{"formula": "In (film)", "source": "experimental", "work function [eV]": 3.97}